compound & method & effective paramagnetic moment [μB] \\
\hline
La0.977Mn0.977O3 (Pnma, orthorhombic perovskite, for Mn) & experiment & 5.9 \\
MnSO4 (for Mn) & experiment & 5.9 \\
Nd (for Nd) & experiment & 3.6 \\
Ho0.4Gd0.6Al2 (average per rare-earth atom) & experiment & 9 \\
NiTe (for Ni, 293 K) & experiment & 0.61 \\
Rb2MnCl6 (K2PtCl6 type, Curie-Weiss fit, 68-298 K, for Mn) & experiment & 3.9 \\
Ce0.9Ir4Sb10.2Sn1.8 (Im-3, filled skutterudite, for Ce) & experiment & 2.5 \\
Rb2CrOCl5 (for Cr) & experiment & 1.9 \\
K3CoO4 (undiluted, oxygen content approximate, for Co, 90 K) & experiment & 1.2 \\
HoFeSi3 (for Ho) & experiment & 9.1 \\
Cs2OsI6 (for Os, 300 K) & experiment & 1.6 \\
EuBr2 (for Eu) & experiment & 7.9 \\
TbCo2Si2 (I4/mmm, powder, ThCr2Si2 type, for Tb) & experiment & 9.4 \\
Mg0.4Mn0.6WO4 (for Mn) & experiment & 5.9 \\
OsF5 (for Os, 101 K) & experiment & 1.7 \\
Mn0.001Cu0.999 (spin-glass alloy, clusters may enhance moment, for Mn) & experiment & 5.5 \\
NaFeGe2O6 (C2/c, powder, pyroxene, monoclinic C2/c, Curie-Weiss fit above 100 K, for Fe) & experiment & 5.9 \\
FeSn (P6/mmm, for Fe) & experiment & 4.5 \\
MnTiO3 (R-3, ilmenite, for Mn) & experiment & 5.8 \\
SmO (apparent value at this temperature, for Sm, 300 K) & experiment & 2.7 \\
Sm2O3 (monoclinic, for Sm) & experiment & 1.4 \\
TbCu2Si2 (I4/mmm, ThCr2Si2 type, for Tb, 150 to 300 K) & experiment & 9.3 \\
Rb2MoBr6 (for Mo, 298 K) & experiment & 2.2 \\
KCoF3 (for Co, 298 K) & experiment & 4 \\